Experimental results

| formula | unit cell, measured |
|---|---|
| ZrPd2 (I4/mmm, MoSi2 type) | a = 3.426 Å, c = 8.644 Å |
| RuSi (P213, B20) | a = 4.707 Å |
| Cu1.10Sn0.70Cr1.30S3.90 (cubic) | a = 10.101 Å |
| Ba2Zn3F10 | a = 18.78 Å, b = 6.07 Å, c = 7.91 Å |